Experimental results

composition, source, magnetic order
EuNiO3, measured, antiferromagnetic
Fe3O4 (spinel (magnetite)), measured, ferrimagnetic
"Fe2O3 (R-3c, hematite (α, corundum), canted above 260 K)", measured, antiferromagnetic
DyPd2Si2, measured, antiferromagnetic
Ba2Ni2Fe12O22 (Y-type hexaferrite), measured, ferrimagnetic
Co (hexagonal), measured, ferromagnetic
"Rb2CrCl4 (K2NiF4 type, spins canted about 1 degree in basal plane)", measured, ferromagnetic
"MnCr2O4 (Fd-3m, spinel, conical spiral spin configuration at low temperature)", measured, ferrimagnetic
"Fe2O3 (R-3c, hematite, canted with weak ferromagnetism)", measured, antiferromagnetic
NdOs2Si2, measured, ferromagnetic
Fe5GeTe2, measured, ferromagnetic
Fe5Th, measured, ferromagnetic
"Pr0.87Fe4Sb12 (Im-3, filled skutterudite)", measured, ferrimagnetic
CoSO4 (α), measured, antiferromagnetic
FeVO3, measured, antiferromagnetic
La2CuO4 (simple two-sublattice), measured, antiferromagnetic